Measured properties

NiOOH (298 K) was studied experimentally, and its formation enthalpy equals -391.2 kJ/mol.